Experimental results

composition, source, unit cell
Na0.56WO3 (cubic), measured, a = 3.831 Å